Laboratory data

[lab-measured] Al0.65Zn0.35 (Fm-3m, A1 (fcc)): unit cell = a = 4.019 Å
[lab-measured] Zr (Im-3m, bcc, at the alpha-beta transition, 1135 K): unit cell = a = 3.616 Å
[lab-measured] CsNiCoF6 (Fd-3m, RbNiCrF6 type): unit cell = a = 10.271 Å
[lab-measured] Pb0.975K0.025Te0.70Se0.25S0.05: unit cell = a = 6.356 Å
[lab-measured] Pr0.9Co4Sb10.2Sn1.8 (Im-3, filled skutterudite): unit cell = a = 9.073 Å
[lab-measured] Nb6Co16Ge7 (Fm-3m, Mg6Cu16Si7 type): unit cell = a = 11.495 Å
[lab-measured] SrPd3O4 (Pm-3n, powder, NaxPt3O4 type): unit cell = a = 5.826 Å
[lab-measured] NbGa3 (I4/mmm, TiAl3 type): unit cell = c = 8.73 Å
[lab-measured] Al2SiO5 (sillimanite, 298 K): unit cell = a = 7.488 Å, b = 7.681 Å, c = 5.777 Å
[lab-measured] Li2GeS3 (orthorhombic): unit cell = a = 5.9 Å, b = 17.95 Å, c = 6.81 Å
[lab-measured] Pr2TeO6 (hexagonal): unit cell = a = 10.79 Å, c = 10.24 Å
[lab-measured] Na7Am6F31 (R-3, Na7Zr6F31 type, rhombohedral, hexagonal axes, along c): unit cell = c = 9.665 Å
[lab-measured] V2O5 (film, orthorhombic, sputtered, h00 oriented): unit cell = a = 11.51 Å, c = 4.396 Å
[lab-measured] NaAlSiO4 (low nepheline, 298 K): unit cell = a = 9.986 Å, c = 8.33 Å
[lab-measured] Cr2Al (tetragonal): unit cell = a = 3.004 Å, c = 8.637 Å
[lab-measured] BaPbO3 (orthorhombic perovskite, Ibmm setting, 300 K): unit cell = b = 6.024 Å, c = 8.506 Å
[lab-measured] TbNi2B2C (I4/mmm, 300 K): unit cell = a = 3.553 Å, c = 10.449 Å
[lab-measured] BaZrO3: unit cell = a = 4.19 Å
[lab-measured] PrBi (Fm-3m, NaCl type): unit cell = a = 6.463 Å
[lab-measured] CuNdS2 (monoclinic): unit cell = a = 6.43 Å, b = 6.83 Å, c = 7.17 Å
[lab-measured] Zn(NH3)6Br2 (Fm-3m, K2PtCl6 type): unit cell = a = 10.46 Å
[lab-measured] Mg (P63/mmc, polycrystal, hcp, minor phase in as-cast Mg-Ni-Cu(-Y) alloy): unit cell = c = 5.216 Å
[lab-measured] La2CuO4 (powder, Abma setting, annealed 500 C in Ar, slightly oxygen deficient): unit cell = a = 5.355 Å, b = 5.406 Å, c = 13.14 Å
[lab-measured] YNi2 (Fd-3m, MgCu2 type (C15)): unit cell = a = 7.188 Å
[lab-measured] (H3O)Fe3(SO4)2(OH)6 (hydronium jarosite, synthetic): unit cell = c = 16.994 Å
[lab-measured] Pb (Fm-3m, fcc): unit cell = a = 4.92 Å
[lab-measured] ZnMoTeO6 (orthorhombic): unit cell = a = 5.263 Å
[lab-measured] Tl3PS4 (K3PS4 type): unit cell = a = 8.733 Å, b = 10.849 Å, c = 8.959 Å
[lab-measured] InTe (I4/mcm, TlSe type): unit cell = a = 8.44 Å, c = 7.13 Å
[lab-measured] FeAl2S4: unit cell = a = 3.63 Å, c = 35.65 Å
[lab-measured] Li0.18La0.61TiO3 (powder, orthorhombic perovskite, Cmmm): unit cell = a = 7.718 Å, b = 7.74 Å, c = 7.771 Å
[lab-measured] SmNi4In (F-43m, MgCu4Sn type): unit cell = a = 7.081 Å